{"formula": "Ca10(PO4)4.5(VO4)1.5(OH)2 (P63/m, apatite)", "source": "measured", "unit cell": "a = 9.49 Å, c = 6.917 Å"}
{"formula": "WS2 (tungstenite)", "source": "measured", "unit cell": "a = 3.18 Å"}
{"formula": "Cu18.3Fe15.9S32 (I-43m, talnakhite)", "source": "measured", "unit cell": "a = 10.593 Å"}
{"formula": "FeO (Fm-3m, rock-salt)", "source": "measured", "unit cell": "a = 4.3 Å"}